As measured, MgCO3 (R-3c, magnesite) is found to have a unit cell of a = 4.63 Å, c = 15.02 Å. Fe3SnC (perovskite) was studied experimentally, and its unit cell equals a = 3.85 Å.